Measured properties

formula	formation enthalpy (lab-measured) [kcal/mol]
YbCl3 (γ, 298 K)	-228.7
V5Si3 (298 K)	-110.5
Al(OH)3 (γ, gibbsite, 298 K)	-308.8
Cu2O (298 K)	-41.03
Fe(OH)2 (amakinite)	-136
Fe4N (298 K)	-2.6
SrMoO3 (298 K)	-295.6
Ca3Si2O7	-946.7
BaPtCl6(H2O)6 (298 K)	-707.2
W2C (hexagonal densely packed)	-7.9
YI3 (β, 298 K)	-143.2
KH2PO4 (298 K)	-362.7